| formula | second-harmonic coefficient [pm/V], lab-measured |
|---|---|
| BaB2O4 (at 1064 nm, β, d22, absolute value) | 2.2 |